Experiment gives Nb (normal state, RRR = 33, 50 K) a thermal conductivity of 66 W/(m K).

Experiment gives Si (from heat flux at 100 K/cm gradient) a thermal conductivity of 149 W/(m K).

Experiments find that Cu0.676Zn0.324 (composition converted from wt%, 373 K) has a thermal conductivity of 130 W/(m K).

Experiments find that C (graphite, pyrolytic graphite, in the basal plane, 600 K) has a thermal conductivity of 892 W/(m K).

Experiments find that Y3Al5O12 (Ia-3d, garnet, 1273 K) has a thermal conductivity of 3.2 W/(m K).

Experiment gives C (Fd-3m, diamond, type IIa diamond) a thermal conductivity of 2400 W/(m K).

Experiments find that Al (99.5% purity (1350 aluminum), annealed) has a thermal conductivity of 234 W/(m K).

Experiment gives NiB a thermal conductivity of 22 W/(m K).

Experiment gives Al (473 K) a thermal conductivity of 215 W/(m K).

Experiment gives BeO (ceramic, 373 K) a thermal conductivity of 202 W/(m K).

Experiment gives SiO2 (quartz, rough average value, along c) a thermal conductivity of 12 W/(m K).

Experiment gives Si (listed as n-Si, 300 K) a thermal conductivity of 150 W/(m K).

Experiments find that Se (gray (trigonal), along c, 373 K) has a thermal conductivity of 4.8 W/(m K).

Experiment gives Si3N4 (ceramic, post-sintered reaction-bonded 1900 °C 48 h, Y2O3 + MgO additives, 298 K) a thermal conductivity of 142 W/(m K).

Experiment gives Sn (β, 293 K) a thermal conductivity of 65 W/(m K).

Experiments find that GaP (zincblende, 298 K) has a thermal conductivity of 110 W/(m K).